InPS4 (at 546 nm, in the basal plane) by measurement -> refractive index 2.3963
NaAl(AsO4)F (at 589 nm, durangite, least principal value) by measurement -> refractive index 1.662
Ca3Si3O9(H2O) (at 589 nm, rosenhahnite, least principal value) by measurement -> refractive index 1.625
K2SiF6 (Fm-3m, at 589 nm, I1_1 type) by measurement -> refractive index 1.3391
SiC (at 616 nm, β) by measurement -> refractive index 2.6446
NaCl (Fm-3m, at 434 nm, rock salt) by measurement -> refractive index 1.561
KYb(WO4)2 (C2/c, at 633 nm, monoclinic, least principal value) by measurement -> refractive index 2.021
MgO (at 1000 nm) by measurement -> refractive index 1.7237
CdSe (at 10600 nm, hexagonal (6mm), in the basal plane, 293 K) by measurement -> refractive index 2.43
MgSiO3 (at 589 nm, enstatite, middle principal value) by measurement -> refractive index 1.662
FeAsO4(H2O)2 (at 589 nm, scorodite, natural crystal, Tsumeb, middle principal value) by measurement -> refractive index 1.796
NiSO4(H2O)6 (at 656 nm, tetragonal, relative to air, along c) by measurement -> refractive index 1.4844
AgGaS2 (I-42d, at 1200 nm, along c) by measurement -> refractive index 2.3881
CaO (at 589 nm, lime) by measurement -> refractive index 1.837
CaFCl (P4/nmm, at 589 nm, rorisite, along c) by measurement -> refractive index 1.635
Na2B4O7(H2O)10 (at 589 nm, greatest principal value, 298 K) by measurement -> refractive index 1.472
Li2NaPO4 (at 589 nm, middle principal value) by measurement -> refractive index 1.54
MgF2 (at 1e+06 nm, millimetre-wave) by measurement -> refractive index 2.16
SiO2 (P42/mnm, at 589 nm, stishovite, along c) by measurement -> refractive index 1.836
H3BO3 (P-1, at 589 nm, sassolite, greatest principal value) by measurement -> refractive index 1.462
KFeSi3O8 (P-1, at 589 nm, Fe-microcline, synthetic, middle principal value) by measurement -> refractive index 1.596
K2MnV4O12 (P21/c, at 589 nm, ronneburgite, greatest principal value) by measurement -> refractive index 1.988
(NH4)2SO3(H2O) (at 589 nm, anisotropic crystal) by measurement -> refractive index 1.515
Li2SO4(H2O) (at 667.8 nm, middle principal value, 298 K) by measurement -> refractive index 1.4743
C (Fd-3m, diamond, average, nominally visible light, 298 K) by measurement -> refractive index 2.42
CsBr (at 1529.8 nm, 300 K) by measurement -> refractive index 1.6724
ZnS (at 1060 nm, hexagonal, 298 K) by measurement -> refractive index 2.3
CaV6O16(H2O)9 (P21/m, at 589 nm, hewettite, least principal value) by measurement -> refractive index 1.77
Pb2(UO2)3(PO4)2(OH)4(H2O)5 (P21/m, at 589 nm, dumontite, least principal value) by measurement -> refractive index 1.85
ZnS (film, at 633 nm) by measurement -> refractive index 2.351
Be3Al2Si6O18 (at 589 nm, beryl, greatest principal value) by measurement -> refractive index 1.59
MgCO3(H2O)5 (at 589 nm, lansfordite, single value listed) by measurement -> refractive index 1.469